composition & method & unit cell \\
\hline
Na2O2(H2O)8 (monoclinic) & experiment & a = 13.49 Å, b = 6.45 Å, c = 11.49 Å \\
Cu2ZnSnSe4 (tetragonal, grown by chemical transport) & experiment & a = 5.695 Å, c = 11.348 Å \\
VO2 (monoclinic) & experiment & a = 5.752 Å, b = 4.538 Å, c = 5.383 Å \\
H2O (ice, hexagonal) & experiment & a = 4.52 Å, c = 7.37 Å \\
KC8 (~A9) & experiment & a = 4.97 Å, c = 21.35 Å \\
PrNi2B2C (I4/mmm, 298 K) & experiment & c = 10.036 Å \\
LiCd3 (P63/mmc, A3) & experiment & a = 3.08 Å, c = 4.89 Å \\
La3Fe0.5GeSe7 (hexagonal) & experiment & a = 10.719 Å, c = 6.08 Å \\